{"formula": "K1.6Rb0.4Hg3Ge2S8 (monoclinic, calculated from X-ray cell)", "source": "experimental", "density [g/cm³]": 4.7}